[lab-measured] InP (cubic, Gamma valley, low temperature): electron mass = 0.08 m_e
[lab-measured] InP (band-edge mass): electron mass = 0.079 m_e
[lab-measured] Ge (longitudinal, 300 K): electron mass = 1.6 m_e
[lab-measured] InSb (8e+18 carriers per cm³, n-type, degenerate, at the Fermi level): electron mass = 0.055 m_e
[lab-measured] Ga0.40In0.60P0.15As0.85 (F-43m, zincblende): electron mass = 0.045 m_e
[lab-measured] Bi1.48Sb0.52Se3 (n-type, lower conduction band, 32 K): electron mass = 0.1 m_e
[lab-measured] GaAs (F-43m, zincblende, central (k=0) conduction valley): electron mass = 0.07 m_e
[lab-measured] GaAs (4.3e+16 carriers per cm³, n-type, liquid-nitrogen temperature, 77 K): electron mass = 0.071 m_e
[lab-measured] Sn (Fd-3m, grey tin, diamond, light electrons): electron mass = 0.024 m_e
[lab-measured] CdTe (n-type, spherical band assumed): electron mass = 0.11 m_e
[lab-measured] AgBr (polaron mass, millimetre-wave frequencies, 18 K): electron mass = 0.27 m_e
[lab-measured] InSb (approximate): electron mass = 0.014 m_e
[lab-measured] SrO (polaron): electron mass = 0.77 m_e
[lab-measured] PbTe (2e+17 carriers per cm³, n-type, cyclotron mass at Fermi level, transverse, 4.2 K): electron mass = 0.022 m_e
[lab-measured] ZnO (bare mass, above LO phonon frequency): electron mass = 0.24 m_e
[lab-measured] GaAs (5.4e+18 carriers per cm³, optical mass, n-type): electron mass = 0.086 m_e
[lab-measured] PtSb2 (Pa-3, pyrite, conductivity, single ellipsoid, 360 K): electron mass = 1.6 m_e
[lab-measured] Mg2Si: electron mass = 0.5 m_e
[lab-measured] Bi0.89Sb0.11 (2e+15 carriers per cm³, cyclotron mass at Fermi level, L-point ellipsoid axis, along C1): electron mass = 0.0025 m_e
[lab-measured] AgCl (Fm-3m): electron mass = 0.3 m_e
[lab-measured] GaN (isotropic, conduction band minimum): electron mass = 0.2 m_e
[lab-measured] Ba8Cu5.03Si6Ge34.92 (Pm-3n, polycrystal, 8.7e+20 carriers per cm³, type-I clathrate, n-type, derived from transport measurements, 300 K): electron mass = 2.3 m_e
[lab-measured] GaN (P63mc, wurtzite, average mass): electron mass = 0.2 m_e
[lab-measured] PbS (longitudinal, 0 K): electron mass = 0.1 m_e